Measured properties

Experiments find that KCrF3 has a Curie-Weiss temperature of 2.7 K.
Experiments find that Nd (α, fit over 290-500 K) has a Curie-Weiss temperature of -15 K.
Experiments find that CeS (Fm-3m, NaCl type) has a Curie-Weiss temperature of -20 K.
Experiment gives Cs2NaCeCl6 (fit for 27-42 K) a Curie-Weiss temperature of -2.2 K.
Experiments find that GdAg2In (Fm-3m, L2_1 (Heusler)) has a Curie-Weiss temperature of -56 K.
Experiment gives YbInCu4 (polycrystal, Curie-Weiss fit 100-300 K, above valence transition) a Curie-Weiss temperature of -14 K.
Experiments find that Er (fit 100-300 K) has a Curie-Weiss temperature of 40 K.
Experiment gives La0.5Bi0.5Mn0.5Fe0.5O3 (Pnma, polycrystal, orthorhombic perovskite, Curie-Weiss behaviour linear above 250 K) a Curie-Weiss temperature of 51 K.
Experiments find that EuRu4P12 (Im-3, filled skutterudite) has a Curie-Weiss temperature of 21 K.
Experiments find that Mn3B2O6 (Pnnm, polycrystal, kotoite) has a Curie-Weiss temperature of -185 K.
Experiments find that Fe0.780Al0.220 (Curie-Weiss fit between 1350 and 1500 K) has a Curie-Weiss temperature of 1010 K.
Experiments find that K2LiPdF6 has a Curie-Weiss temperature of -23 K.
Experiment gives ReCl3 a Curie-Weiss temperature of -985 K.
Experiment gives Co0.8Zn1.2SnO4 (Fd-3m, spinel, fit 120-1100 K) a Curie-Weiss temperature of -10 K.
Experiments find that Ba2YOsO6 (Fm-3m, double perovskite) has a Curie-Weiss temperature of -700 K.
Experiments find that Dy2(SO4)3(H2O)8 (from data 14.3-289.8 K) has a Curie-Weiss temperature of -1.5 K.